Values from experiment

- TlCl (diffraction): Debye temperature (experimental) 101 K
- C (Fd-3m, diamond, mean value fitted over temperature range, calorimetric, 30 to 1169 K): Debye temperature (experimental) 1860 K
- Al (Debye function fit to specific heat, calorimetric): Debye temperature (experimental) 398 K
- Cr (Im-3m, bcc, calorimetric, 0 K): Debye temperature (experimental) 598 K
- CsCl (Pm-3m, CsCl type, calorimetric): Debye temperature (experimental) 174 K
- Sn (high-T fit to heat capacity near half the Debye temperature, calorimetric): Debye temperature (experimental) 160 K
- Sn (tetragonal, from specific heat between θ/2 and θ, calorimetric): Debye temperature (experimental) 160 K
- YNi2B2C (calorimetric, 1.5 to 400 K): Debye temperature (experimental) 489 K
- Nb0.952Mo0.048: Debye temperature (experimental) 247 K
- MnSi (P213, polycrystal, B20, low-temperature fit, 2-18 K, calorimetric): Debye temperature (experimental) 534 K
- KCl (near 0 K, from T^3 law, calorimetric): Debye temperature (experimental) 233 K
- S (0 to 10 K): Debye temperature (experimental) 165 K
- Al (fit to specific heat at temperatures near the Debye temperature, calorimetric): Debye temperature (experimental) 410 K
- H2O (ice, approximate value): Debye temperature (experimental) 200 K
- ZnSiAs2 (I-42d, chalcopyrite): Debye temperature (experimental) 336 K
- CaF2 (high-temperature value from specific heat, calorimetric): Debye temperature (experimental) 479 K